Laboratory data

Ni2P (P-62m, Fe2P type, annealed at 700 °C, in Ni-P-Sn multiphase sample) | measured | unit cell a = 5.859 Å
GaSbO4 (powder, tetragonal, second determination) | measured | unit cell a = 4.6 Å, c = 3.03 Å
K0.5Bi0.5TiO3 (perovskite, cubic, above 410 C) | measured | unit cell a = 3.95 Å
RuS2 (Pa-3, pyrite) | measured | unit cell a = 5.58 Å
Ta2O5 (β-orthorhombic (low-temperature)) | measured | unit cell c = 3.88 Å
Na9Sb(Ge2Se6)2 (monoclinic) | measured | unit cell a = 8.95 Å, b = 24.33 Å, c = 7.066 Å
Al4Si4O10(OH)8(H2O)4 (halloysite) | measured | unit cell a = 5.2 Å, b = 8.92 Å, c = 10.25 Å
Y (P63/mmc, hcp, 99.5% pure) | measured | unit cell a = 3.67 Å
LuCo4B (P6/mmm, CeCo4B type, 298 K) | measured | unit cell a = 4.94 Å
KBi3S5 | measured | unit cell a = 17.013 Å, b = 4.076 Å, c = 17.365 Å
Yb3O(OH)5Cl2 (Y3(OH)5OCl2 type, orthorhombic) | measured | unit cell b = 13.108 Å
TaSe2 (4Ha) | measured | unit cell c = 25.5 Å
Ca2P2O7 (P41, β) | measured | unit cell a = 6.684 Å, c = 24.14 Å
Pt5Se4 | measured | unit cell a = 6.577 Å, b = 4.61 Å, c = 11.122 Å
K2B4O7(H2O)4 | measured | unit cell a = 12.899 Å, b = 11.774 Å, c = 6.859 Å
SrMoO4 (tetragonal) | measured | unit cell a = 5.371 Å, c = 11.964 Å